Values from experiment

Q: What unit cell has been measured for Cs2NaLaCl6 (Fm-3m, elpasolite (cubic K2NaAlF6 type))?
A: a = 10.992 Å.